Experimental results

| composition | shear modulus [GPa], experimental |
|---|---|
| Mg2Al4Si5O18 (ceramic, cordierite) | 45 |